Experimental results

By experiment, one obtains for BN (zincblende) a static permittivity of 7.1. Measurements on SrSO4 (celestite, along c) yield a static permittivity of 8.3. Measurements on Ca0.7La0.15Nd0.15Ti0.7Al0.3O3 (ceramic, at microwave frequency) yield a static permittivity of 41.5. By experiment, one obtains for Ba0.917Ca0.083TiO3 (ceramic, poled, free (constant stress), along poling axis, along c, 298 K) a static permittivity of 1200. Measurements on CsCl (300 K) yield a static permittivity of 6.968. By experiment, one obtains for NaAgMoO4 (ceramic, spinel-like, microwave, sintered at 400 C) a static permittivity of 7.9. Measurements on BaTiO3 (tetragonal (4mm), unclamped, in the basal plane) yield a static permittivity of 2920. Measurements on BaTiO3 (tetragonal, free (constant stress), multidomain, [111] poled under high uniaxial stress, along [111]) yield a static permittivity of 1983. By experiment, one obtains for Si (diamond structure, 298 K) a static permittivity of 11.9. By experiment, one obtains for Al2O3 (ceramic, at 1 MHz, 96% purity) a static permittivity of 9.3. By experiment, one obtains for Sm0.5Li0.15Na0.35TiO3 (ceramic, at 10 GHz) a static permittivity of 95. Measurements on CdS (P63mc, wurtzite, in the basal plane) yield a static permittivity of 8.99. By experiment, one obtains for PbMg0.2233Nb0.4467Ti0.33O3 (film, clamped eps33, sputtered single-crystal film on MgO) a static permittivity of 500. Measurements on MgF2 (film, evaporated film, at 100 Hz after aging in vacuum) yield a static permittivity of 4.9. By experiment, one obtains for Bi6Zn2Nb4O21 (ceramic, monoclinic zirconolite-like pyrochlore, approximate value) a static permittivity of 80. By experiment, one obtains for (NH4)2SO4 (small AC field, along c, 298 K) a static permittivity of 9.2. By experiment, one obtains for La4SmCrTi3O15 (ceramic, at 4.89 GHz) a static permittivity of 34. Measurements on KH2AsO4 (clamped, along c) yield a static permittivity of 18. Measurements on LiNbO3 (along c, 298 K) yield a static permittivity of 29. By experiment, one obtains for BaBi2Nb2O9 (film, two-layered Aurivillius, at 100 kHz, pulsed laser ablated film, 298 K) a static permittivity of 214. By experiment, one obtains for SiO2 (amorphous, quasi-static, at or below 1 kHz) a static permittivity of 3.84. By experiment, one obtains for Si (rounded value) a static permittivity of 12. Measurements on Al2O3 (sapphire) yield a static permittivity of 10. By experiment, one obtains for La2O3 a static permittivity of 25.